Reported measurements

composition	extinction coefficient (measured)
Pt (film, at 256 nm)	1.9
Ta (at 633 nm)	2.1